Laboratory data

MgB2 (P6/mmm, AlB2 type) | lab-measured | superconducting temperature 39 K
MgB2 (P6/mmm, film, AlB2 type, epitaxial film over 200 nm under tensile strain on SiC, grown by HPCVD) | lab-measured | superconducting temperature 42 K
Y2I2C2 | lab-measured | superconducting temperature 10 K
TlBa2Ca0.5Nd0.5Cu2O7 (1212, zero resistance) | lab-measured | superconducting temperature 40 K
UBe13 | lab-measured | superconducting temperature 0.85 K
PbMo6Se8 (Chevrel) | lab-measured | superconducting temperature 3.8 K
SrC6 | lab-measured | superconducting temperature 1.6 K
Li2Pd3B (P4332, polycrystal, zero magnetic field) | lab-measured | superconducting temperature 7.4 K
Er0.4Ho0.6Rh4B4 (polycrystal, upper transition of reentrant superconductor) | lab-measured | superconducting temperature 6.7 K
CeCu2.2Si2 (polycrystal, nominal composition, 10 at% Cu excess) | lab-measured | superconducting temperature 0.68 K
C (film, 6.6e+20 carriers per cm³, diamond, B-doped, 1.2e21 B/cm3 by SIMS, (111) homoepitaxial, approximate) | lab-measured | superconducting temperature 1.1 K
Nb3Al | lab-measured | superconducting temperature 19 K
BiPdTe (C2) | lab-measured | superconducting temperature 1.2 K
La2CuO4 (with oxygen excess, approximate) | lab-measured | superconducting temperature 35 K
HgIn | lab-measured | superconducting temperature 3.8 K
Sr2Nd1.5Ce0.5NbCu2O10 (oxygen deficient, O10-delta) | lab-measured | superconducting temperature 28 K
Nb0.962O0.038 (Im-3m, A2) | lab-measured | superconducting temperature 5.8 K
Sb2Tl7 (cubic) | lab-measured | superconducting temperature 5.2 K
TiN | lab-measured | superconducting temperature 6.5 K
HgBa2Ca2Cu3O8 (excess oxygen) | lab-measured | superconducting temperature 133 K
Ta0.25Nb0.25Zr0.1667Hf0.1667Ti0.1667 (Im-3m, bcc) | lab-measured | superconducting temperature 6.5 K
LaO0.925F0.075FeAs (polycrystal) | lab-measured | superconducting temperature 22 K
Rh2P (C1) | lab-measured | superconducting temperature 1.3 K
YBa2Cu3O7 | lab-measured | superconducting temperature 93 K
YBa2Cu2.85Ga0.15O7 (tetragonal, oxygen slightly below 7) | lab-measured | superconducting temperature 81 K
NbN (nitrided wire) | lab-measured | superconducting temperature 16 K
IrW3 | lab-measured | superconducting temperature 3.8 K
Nb3Rh0.90Co0.10 (Pm-3n, Cr3Si type) | lab-measured | superconducting temperature 1.9 K
Th (Fm-3m, A1) | lab-measured | superconducting temperature 1.4 K
MgB2 (undoped) | lab-measured | superconducting temperature 39 K
GdBa2Cu3O7 (oxygen content nominal) | lab-measured | superconducting temperature 86 K
BiCe0.1F0.5La0.1Nd0.3Pr0.3S2Sm0.2O0.5 (P4/nmm) | lab-measured | superconducting temperature 4.2 K